Reported measurements

SiO2 (quartz (rock crystal), greatest principal value) by measurement -> refractive index 1.553
Fe3(AsO4)2(H2O)8 (C2/m, at 589 nm, parasymplesite, greatest principal value) by measurement -> refractive index 1.705
BeAl2O4 (at 589 nm, chrysoberyl, natural alexandrite, Brazil, middle principal value) by measurement -> refractive index 1.748
Al6Si2O13 (at 589 nm, mullite, single value) by measurement -> refractive index 1.67
Nb2O5 (film, at 550 nm, sputtered film) by measurement -> refractive index 2.2
Mg(OH)2 (at 589 nm, hexagonal, single value for anisotropic crystal) by measurement -> refractive index 1.57
Al2SiO5 (Pnnm, at 589 nm, andalusite, middle principal value) by measurement -> refractive index 1.633
Si3N4 (amorphous, film, 280 A film) by measurement -> refractive index 1.98